Experimental results

AlP (F-43m) was studied experimentally, and its static permittivity equals 9.83. CaF2 (Fm-3m, fluorite, 200 K) was studied experimentally, and its static permittivity equals 6.53. Ba3ZnTa2O9 (ceramic, hexagonal ordered perovskite, at 12 GHz, sintered 1350 C for 2 h, density 7.75 g/cm3) was studied experimentally, and its static permittivity equals 29.6. SrO was studied experimentally, and its static permittivity equals 13.3.